Values from experiment

Al(SO4)F(H2O)5 (Pbca, khademite) was studied experimentally, and its density equals 1.925 g/cm³.
Na3AlF6 (cryolite, mineral, from specific gravity) was studied experimentally, and its density equals 2.97 g/cm³.
YbCl3(H2O)6 (orthorhombic) was studied experimentally, and its density equals 2.58 g/cm³.
Hg (R-3m, rhombohedral) was studied experimentally, and its density equals 14.382 g/cm³.
Al2TiO5 (tielite, pseudobrookite type) was studied experimentally, and its density equals 3.73 g/cm³.
As measured, MnSiO3 (rhodonite, natural mineral, Honshu, may contain Ca) is found to have a density of 3.57 g/cm³.
As measured, Ca5SiP2O12 is found to have a density of 3.01 g/cm³.
Se (P21/c, β monoclinic (Se8 rings)) was studied experimentally, and its density equals 4.352 g/cm³.
As measured, SiO2 (amorphous, fused silica, 99.99% pure, 296 K) is found to have a density of 2.2 g/cm³.
NaAlSi3O8 (analbite, 293 K) was studied experimentally, and its density equals 2.62 g/cm³.
As measured, C (P63/mmc, graphite, crystal density, 293 K) is found to have a density of 2.27 g/cm³.
As measured, Al4(OH)8Si4O10(H2O)4 (halloysite (endellite), calculated from the unit cell) is found to have a density of 2.12 g/cm³.